{"formula": "Si (1e+18 carriers per cm³, critical junction field, lightly doped side of p-n junction)", "source": "measured", "breakdown field [MV/cm]": 1.3}
{"formula": "Al2O3 (film, 15 nm ALD film, annealed 300 C in forming gas)", "source": "measured", "breakdown field [MV/cm]": 7}
{"formula": "InSb (maximum reported value, 300 K)", "source": "measured", "breakdown field [MV/cm]": 0.001}
{"formula": "SiC (P63mc, 4H, along c, 298 K)", "source": "measured", "breakdown field [MV/cm]": 2.8}
{"formula": "BiFeO3 (film, 40 nm film on Pt/Si)", "source": "measured", "breakdown field [MV/cm]": 0.5}
{"formula": "GaAs (doping 1e17 to 1e18 cm-3, 300 K)", "source": "measured", "breakdown field [MV/cm]": 0.4}
{"formula": "KMg3(AlSi3O10)F2 (fluorophlogopite, synthetic mica)", "source": "measured", "breakdown field [MV/cm]": 1.2}
{"formula": "HfO2 (film, reactively sputtered, 100-200 nm thick)", "source": "measured", "breakdown field [MV/cm]": 2.6}
{"formula": "SiO2 (amorphous, film, typical, plasma-deposited from tetraethoxysilane)", "source": "measured", "breakdown field [MV/cm]": 5}
{"formula": "SiO2 (amorphous, film, 12.5 nm gate oxide grown on early SIMOX material)", "source": "measured", "breakdown field [MV/cm]": 10}